{"formula": "Fe3O4 (against stainless steel source; Fe(II), for Fe, 85 K)", "source": "measured", "isomer shift [mm/s]": 1.15}
{"formula": "FeH (ε' (dhcp), against 57Co:Rh source at 4.2 K, cubic (c) site, for Fe, 4.2 K)", "source": "measured", "isomer shift [mm/s]": 0.37}
{"formula": "Ba0.15La0.85CoO3 (relative to Fe; low-spin Fe(III) line, 57Co-doped sample as source, for Fe, 300 K)", "source": "measured", "isomer shift [mm/s]": 0.31}
{"formula": "Pt (dilute 57Co/57Fe impurity in host, against iron metal at room temperature, for Fe)", "source": "measured", "isomer shift [mm/s]": 0.347}
{"formula": "Fe2.75Cr0.25Al0.5Si0.5 (relative to alpha-Fe; Fe with 2 Fe nearest neighbours, for Fe, 298 K)", "source": "measured", "isomer shift [mm/s]": 0.151}
{"formula": "Co(OH)2 (β, vs alpha-Fe, 57Co-doped source, emission sign convention (opposite to absorber), for Fe, 298 K)", "source": "measured", "isomer shift [mm/s]": -1.28}
{"formula": "AlFeF5(H2O)7 (powder, Fe2+ in Fe(OH2)6 octahedra, relative to metallic iron at RT, for Fe, 297 K)", "source": "measured", "isomer shift [mm/s]": 1.217}
{"formula": "(Y0.84Sr0.16)Sr2Cu2.77Fe0.01(SO4)0.22O6.12 (Pmmm, polycrystal, vs metallic Fe at RT; species A, fourfold planar Cu(1) site, for Fe, 298 K)", "source": "measured", "isomer shift [mm/s]": 0.085}
{"formula": "Be3Al2Si6O18 (P6/mcc, powder, beryl (emerald), against alpha-Fe; dilute Fe3+ impurity at Be site, natural Goiás emerald, for Fe, 298 K)", "source": "measured", "isomer shift [mm/s]": 0.23}
{"formula": "YBa2(Cu0.985Fe0.015)3O7 (123, relative to α-Fe; doublet 1, 66% area; oxygen content 7-δ, for Fe, 298 K)", "source": "measured", "isomer shift [mm/s]": -0.03}
{"formula": "Co2HfSn (relative to BaSnO3 source at 4.2 K, for Sn, 4.2 K)", "source": "measured", "isomer shift [mm/s]": 1.35}
{"formula": "Y2Fe14B (4c site, vs 57Co in Pd source, for Fe, 298 K)", "source": "measured", "isomer shift [mm/s]": -0.28}
{"formula": "Fe3Ge (Pm-3m, cubic L1_2 (ε1), relative to 57Fe in stainless steel, for Fe, 298 K)", "source": "measured", "isomer shift [mm/s]": 0.3}
{"formula": "NpCl3 (relative to NpO2, for Np, 4.2 K)", "source": "measured", "isomer shift [mm/s]": 41}
{"formula": "FeCl3(H2O)6 (relative to alpha-Fe, for Fe, 298 K)", "source": "measured", "isomer shift [mm/s]": 0.45}
{"formula": "RbFe(SO4)2(H2O)12 (relative to Fe metal, for Fe, 87 K)", "source": "measured", "isomer shift [mm/s]": 0.47}